- TmGaZn9O12 (R-3m, (1,9)-type): unit cell (measured) a = 3.292 Å, c = 87.7 Å
- CaAl2SiO6 (CaTs pyroxene, monoclinic): unit cell (measured) a = 9.619 Å, b = 8.659 Å, c = 5.278 Å
- Sb5O7I (4TC, high-temperature phase, above the transition): unit cell (measured) a = 6.78 Å, c = 25.68 Å
- MgFe2O4 (Fd-3m, powder, spinel, 298 K): unit cell (measured) a = 8.382 Å